Laboratory data

According to lab measurements, W (bcc, HV 30, 1073 K) has a Vickers hardness of 190 kgf/mm².

According to lab measurements, SiO2 (1073 K) has a Vickers hardness of 300 kgf/mm².

In the laboratory, Tl2Cu3FeSe4 (bukovite, 20 g load) shows a Vickers hardness of 64 kgf/mm².

According to lab measurements, W ((110) face, 400 g load, grown on a Pintsch wire) has a Vickers hardness of 380 kgf/mm².

According to lab measurements, Ag (film, as electrodeposited at 0.4 A/dm2, cyanide bath without additive, 298 K) has a Vickers hardness of 94 kgf/mm².

In the laboratory, Nb (Im-3m, polycrystal, bcc, commercial purity, 0.03 wt% oxygen, 298 K) shows a Vickers hardness of 87 kgf/mm².

In the laboratory, SnO2 (cassiterite) shows a Vickers hardness of 1050 kgf/mm².

According to lab measurements, Au0.419Ag0.370Pd0.211 (polycrystal, annealed, composition converted from wt%) has a Vickers hardness of 145 kgf/mm².

According to lab measurements, C (graphite, natural mineral, mean of reported values) has a Vickers hardness of 9 kgf/mm².

According to lab measurements, Nb3B2 has a Vickers hardness of 2290 kgf/mm².

According to lab measurements, Mo0.98Re0.02 (300 K) has a Vickers hardness of 150 kgf/mm².

In the laboratory, TiN (microhardness) shows a Vickers hardness of 2100 kgf/mm².

According to lab measurements, Gd2O3 (Ia-3, cubic, Mn2O3 type) has a Vickers hardness of 480 kgf/mm².

In the laboratory, As4S (duranusite, 25 g load) shows a Vickers hardness of 58 kgf/mm².

In the laboratory, Ti50Be40Zr10 (amorphous, metallic glass fibre) shows a Vickers hardness of 740 kgf/mm².

In the laboratory, Au3Cu2PbTe2 (bilibinskite, average, 20 g load, natural mineral) shows a Vickers hardness of 381 kgf/mm².

According to lab measurements, Pu (α, 298 K) has a Vickers hardness of 250 kgf/mm².

According to lab measurements, Pu5Ga3 has a Vickers hardness of 325 kgf/mm².

According to lab measurements, CoAsS (cobaltite, natural mineral, mean of reported values) has a Vickers hardness of 1180 kgf/mm².

In the laboratory, Rh (fcc) shows a Vickers hardness of 100 kgf/mm².

In the laboratory, AuAgTe4 (sylvanite, natural mineral, 100 g load) shows a Vickers hardness of 110 kgf/mm².

In the laboratory, Cr3C2 (microhardness) shows a Vickers hardness of 1300 kgf/mm².

According to lab measurements, W (electron-beam remelted, about 10 ppm O) has a Vickers hardness of 313 kgf/mm².

In the laboratory, TiN (film, hard coating on cutting tool) shows a Vickers hardness of 2500 kgf/mm².

According to lab measurements, ZrN (film, PVD coating) has a Vickers hardness of 2500 kgf/mm².

According to lab measurements, Mg (polycrystal, 98.5% purity, microwave sintered and extruded, 0.17% porosity) has a Vickers hardness of 41 kgf/mm².

In the laboratory, Nb (polycrystal, HV 10, sintered, rolled to 2.6 mm, annealed 1160 °C 30 min) shows a Vickers hardness of 91 kgf/mm².

According to lab measurements, VN (microhardness) has a Vickers hardness of 1500 kgf/mm².

In the laboratory, Ti30Zr30Nb30Ta10 (polycrystal, deformed, annealed 2 h at 1000 C) shows a Vickers hardness of 273 kgf/mm².

In the laboratory, W ((111) face, 300 g load, grown on a Pintsch wire) shows a Vickers hardness of 394 kgf/mm².

In the laboratory, TiB2 (film, typical PVD coating) shows a Vickers hardness of 4000 kgf/mm².

According to lab measurements, Cu (polycrystal, commercial copper, annealed after cold work, typical value) has a Vickers hardness of 45 kgf/mm².